Task: give the experimental result for TiAs (P63/mmc, β, anti-NiAs type, 298 K).
Answer: unit cell a = 3.65 Å, c = 6.11 Å

Q: What unit cell has been measured for Zr0.92Y0.08O1.96 (P42/nmc, tetragonal, along a, 298 K)?
A: a = 3.61 Å.

Q: What unit cell has been measured for LaOF (powder, γ (tetragonal), 948 K)?
A: a = 4.13 Å, c = 5.86 Å.

Q: What unit cell has been measured for K2SnBr6 (tetragonally distorted K2PtCl6 type)?
A: a = 10.51 Å, c = 10.61 Å.